Ba2TiSi2O8 (P4bm, fresnoite) by measurement -> unit cell a = 8.518 Å, c = 5.211 Å
Mg0.9666Ni0.0334O (Fm-3m, powder, rock salt (MgO type), high-surface-area powder, outgassed at 800 C, 293 K) by measurement -> unit cell a = 4.21 Å
BePd (cubic) by measurement -> unit cell a = 2.819 Å
Cr0.57Mn0.43 (Im-3m, bcc A2) by measurement -> unit cell a = 2.89 Å
Si3N4 (β) by measurement -> unit cell a = 7.595 Å
SbNbO4 (long axis taken as b) by measurement -> unit cell a = 5.561 Å, b = 11.81 Å, c = 4.939 Å
RhSbAs (CoSb2 type) by measurement -> unit cell a = 6.36 Å, b = 6.28 Å, c = 6.41 Å
Mo2Zr (Fd-3m, MgCu2 type, 68 wt% Mo alloy annealed at 1350 C for 150 h) by measurement -> unit cell a = 7.53 Å
CsAlF4 (P-62m, CsCrF4 type) by measurement -> unit cell a = 9.5 Å, c = 3.713 Å
Bi2SiO5 (Bi2GeO5 type) by measurement -> unit cell a = 15.173 Å, b = 5.473 Å, c = 5.313 Å
Cd4GeSe6 (monoclinic) by measurement -> unit cell b = 7.409 Å
K2S2O5 (K0_1, monoclinic) by measurement -> unit cell a = 6.95 Å, b = 6.19 Å, c = 7.55 Å
NdNiO3 (orthorhombic) by measurement -> unit cell a = 5.384 Å, b = 5.384 Å, c = 7.615 Å
Y5Si3 by measurement -> unit cell a = 8.42 Å
Na3Li3Ga2F12 (Ia-3d, garnet) by measurement -> unit cell a = 12.305 Å
Na (temperature not stated; used for T = 0 calculation) by measurement -> unit cell a = 4.225 Å
Si (Si (III), bcc, metastable at atmospheric pressure, recovered after decompression) by measurement -> unit cell a = 6.636 Å
BaZrO3 (Pm-3m, cubic perovskite) by measurement -> unit cell a = 4.193 Å
RhThGa (P-62m, Fe2P type) by measurement -> unit cell a = 7.214 Å, c = 4.044 Å
NdS (cubic) by measurement -> unit cell a = 5.69 Å
Mg3Si2O5(OH)4 (P63cm, ortho-antigorite (6-layer)) by measurement -> unit cell a = 5.32 Å, c = 43.59 Å
Er5Ir4Si10 (P4/mbm, Sc5Co4Si10 type) by measurement -> unit cell a = 12.543 Å, c = 4.203 Å
CsB9O14 (α, tetragonal) by measurement -> unit cell a = 8.74 Å, c = 15.72 Å
Ba2CuO2Br (R-3m) by measurement -> unit cell a = 4.281 Å, c = 29.417 Å